{"formula": "Ti2GaN (211 MAX phase, theoretical density from lattice parameters)", "source": "measured", "density [g/cm³]": 5.75}
{"formula": "Cd2P2O7 (288 K)", "source": "measured", "density [g/cm³]": 4.965}
{"formula": "MnO2 (pyrolusite (β), 298 K)", "source": "measured", "density [g/cm³]": 5.118}
{"formula": "KTeF5 (Pbcm, X-ray density)", "source": "measured", "density [g/cm³]": 3.54}
{"formula": "Ru (close-packed hexagonal)", "source": "measured", "density [g/cm³]": 12.45}
{"formula": "NaAl3(PO4)2(OH)4(H2O)2 (wardite)", "source": "measured", "density [g/cm³]": 2.77}
{"formula": "Na4SnBe2Si6O16(OH)4 (sorensenite, calculated from X-ray cell)", "source": "measured", "density [g/cm³]": 2.9}
{"formula": "Tm2O2S", "source": "measured", "density [g/cm³]": 8.59}
{"formula": "CuCr2O7(H2O)2 (triclinic crystals)", "source": "measured", "density [g/cm³]": 2.286}
{"formula": "Er2Al", "source": "measured", "density [g/cm³]": 8.062}
{"formula": "NaCa2Al2(AsO4)2F4(OH)2(H2O) (esperanzaite, monoclinic)", "source": "measured", "density [g/cm³]": 3.24}
{"formula": "NH4I (cubic, relative density, 298 K)", "source": "measured", "density [g/cm³]": 2.514}
{"formula": "MgCaAl(PO4)2(OH)(H2O)4 (overite, orthorhombic)", "source": "measured", "density [g/cm³]": 2.51}
{"formula": "CaMn4Si5O14(OH)2(H2O) (P-1, santaclaraite, measured specific gravity, natural sample)", "source": "measured", "density [g/cm³]": 3.31}
{"formula": "SiC (polycrystal, CVD)", "source": "measured", "density [g/cm³]": 3.1}
{"formula": "Se (crystalline)", "source": "measured", "density [g/cm³]": 4.8}
{"formula": "NaCa5H4(AsO4)5(H2O)4 (mcnearite)", "source": "measured", "density [g/cm³]": 2.6}
{"formula": "NbN0.927 (cubic, 48.1 at.% N, nitrided powder, 300 K)", "source": "measured", "density [g/cm³]": 8.3}
{"formula": "Co(NO3)2(H2O)6 (C2/c)", "source": "measured", "density [g/cm³]": 1.87}
{"formula": "(UO2)3(OH)2(SeO3)2(H2O)5 (haynesite, measured specific gravity)", "source": "measured", "density [g/cm³]": 4.1}
{"formula": "Li2B4O7", "source": "measured", "density [g/cm³]": 2.42}
{"formula": "Cu2CdGeS4 (orthorhombic, from X-ray cell)", "source": "measured", "density [g/cm³]": 4.6}
{"formula": "K2Mg(CO3)2(H2O)4 (P21/c, baylissite, from X-ray cell)", "source": "measured", "density [g/cm³]": 2.03}
{"formula": "SiI4", "source": "measured", "density [g/cm³]": 4.2}
{"formula": "(PbO)3(H2O) (given as specific gravity)", "source": "measured", "density [g/cm³]": 7.592}
{"formula": "Eu2O3 (Ia-3, bixbyite)", "source": "measured", "density [g/cm³]": 7.3}
{"formula": "Ba1.93Ca0.46K0.07Al4.66Si11.29O32(H2O)11.83 (harmotome)", "source": "measured", "density [g/cm³]": 2.35}
{"formula": "Ba(NO2)2(H2O) (hexagonal, specific gravity)", "source": "measured", "density [g/cm³]": 3.173}
{"formula": "UO2 (Fm-3m, fluorite, X-ray density from lattice parameter, 293 K)", "source": "measured", "density [g/cm³]": 10.952}
{"formula": "La0.90Sr0.10FeO3 (powder, X-ray cell density)", "source": "measured", "density [g/cm³]": 6.5272}
{"formula": "TlBr (Pm-3m, CsCl type)", "source": "measured", "density [g/cm³]": 7.45}
{"formula": "LiNO2(H2O) (273 K)", "source": "measured", "density [g/cm³]": 1.615}